formula & method & linear thermal expansion coefficient [10⁻⁶/K] \\
\hline
Mn3O4 (spinel, listed for 800 °C) & experiment & 8.8 \\
CeO2 (Fm-3m, powder, fluorite, 298 to 1123 K) & experiment & 11.76 \\
Ba0.5Sr0.5PrCo0.5Fe1.5O6 (double perovskite, oxygen-deficient (O6-delta), wide-range average, may include chemical expansion, 298 to 1173 K) & experiment & 19.2 \\
ZrC (Fm-3m, B1) & experiment & 6.73 \\
CsCl (223 K) & experiment & 43.8 \\
BeO (in the basal plane, 291 K) & experiment & 5.3 \\
Co (along c) & experiment & 14.62 \\
Pr (673 K) & experiment & 6.8 \\
PrB6 (true coefficient, from linear fit in T over 273-973 K, 473 K) & experiment & 7.33 \\
U (along a, 90 K) & experiment & 23.9 \\
CaF2 & experiment & 19.7 \\
Ni2Si (film, average in polycrystalline thin film) & experiment & 16.5 \\
Th0.95Zr0.05O2 (Fm-3m, fluorite, 293 to 1473 K) & experiment & 9.24 \\
MgSiO3 (polycrystal, clinoenstatite, 373 to 473 K) & experiment & 7.8 \\
SiC & experiment & 4.33 \\
C (diamond, 218 to 373 K) & experiment & 0.9 \\